Reported measurements

According to lab measurements, Nd2SnS5 (orthorhombic, from X-ray cell) has a density of 5.504 g/cm³.

In the laboratory, I8Si44.5I1.5 (298 K) shows a density of 3.6 g/cm³.

In the laboratory, HfB (orthorhombic, theoretical density) shows a density of 12.19 g/cm³.

According to lab measurements, GeO2 (quartz type (hexagonal), 298 K) has a density of 4.228 g/cm³.

According to lab measurements, Sm has a density of 7.461 g/cm³.

In the laboratory, P (black) shows a density of 2.691 g/cm³.

In the laboratory, Bi2MoO6 (γ high-temperature, orthorhombic) shows a density of 7.3 g/cm³.

According to lab measurements, SiO2 (amorphous, silica fibre) has a density of 2.2 g/cm³.

In the laboratory, Tm (293 K) shows a density of 9.332 g/cm³.

According to lab measurements, Pu (γ, 483 K) has a density of 17.2 g/cm³.

According to lab measurements, NiAs (P63/mmc, niccolite, specific gravity of natural mineral) has a density of 7.5 g/cm³.

In the laboratory, ZnAl2Se4 (I-4) shows a density of 4.3 g/cm³.

According to lab measurements, CuSm3SiS7 (hexagonal, calculated from X-ray cell) has a density of 5.143 g/cm³.

According to lab measurements, Ag2S (P21/c, acanthite, measured density) has a density of 7.22 g/cm³.

According to lab measurements, Cu0.755Zn0.245 (fcc) has a density of 8.5 g/cm³.

In the laboratory, MgSn(SO4)3 (rhombohedral) shows a density of 3.2 g/cm³.

In the laboratory, ZrO2 (monoclinic) shows a density of 5.65 g/cm³.

In the laboratory, LiTaO3 (corundum, 298 K) shows a density of 7.45 g/cm³.

According to lab measurements, ZnSnAs2 (298 K) has a density of 5.53 g/cm³.

According to lab measurements, Ti2Be17 (rhombohedral) has a density of 2.46 g/cm³.

In the laboratory, ZnSO4(H2O)7 (goslarite) shows a density of 1.9723 g/cm³.

According to lab measurements, Na0.7K0.3Cl (X-ray density from lattice constant) has a density of 2.0922 g/cm³.

According to lab measurements, MoS2 (molybdenite) has a density of 5.05 g/cm³.

In the laboratory, Pd (293.15 K) shows a density of 12.08 g/cm³.

According to lab measurements, MgAl2(PO4)2(OH)2 (lazulite) has a density of 3.08 g/cm³.

According to lab measurements, Ag2S (acanthite) has a density of 7.2 g/cm³.

In the laboratory, HgS (metacinnabar, specific gravity) shows a density of 7.65 g/cm³.

In the laboratory, Ba6Ta2O11 (face-centered cubic) shows a density of 6.906 g/cm³.

In the laboratory, EuF3 (hexagonal LaF3 type, X-ray density) shows a density of 7.088 g/cm³.

According to lab measurements, H2O (hexagonal ice, 273 K) has a density of 0.9168 g/cm³.

According to lab measurements, Co3S4 (linnaeite) has a density of 4.6 g/cm³.

According to lab measurements, Li2BaGeS4 (tetragonal, calculated from X-ray cell) has a density of 3.303 g/cm³.